[measured] BiB3O6 (α, 298 K): piezoelectric coefficient d21 = 17 pC/N